Reported measurements

Q: What unit cell has been measured for Y2FeSbO7 (Fd-3m, powder, pyrochlore)?
A: a = 10.223 Å.